Task: give the experimental result for PbFI (incongruent).
Answer: melting point 432 °C

Task: give the experimental result for Cs.
Answer: melting point 26 °C

Q: What melting point has been measured for N2O (solid, triple point)?
A: -91 °C.

Task: give the experimental result for P (yellow phosphorus).
Answer: melting point 44 °C

Q: What melting point has been measured for RbPbF3?
A: 560 °C.

Task: give the experimental result for NaVO3 (monoclinic).
Answer: melting point 630 °C

Task: give the experimental result for Y2O3.
Answer: melting point 2460 °C

Q: What melting point has been measured for K3Ho(SO4)3 (incongruent)?
A: 920 °C.

Q: What melting point has been measured for Au0.899Pt0.101?
A: 1150 °C.

Q: What melting point has been measured for Ca12Al14O33 (stabilised by water)?
A: 1390 °C.

Q: What melting point has been measured for AgZr?
A: 1180 °C.

Task: give the experimental result for KICl4 (in sealed tube).
Answer: melting point 115 °C